Another example is BiTeBr, with a band gap of 0.62 eV.

What is the band gap of Bi3Fe? It has none, as it is a metal.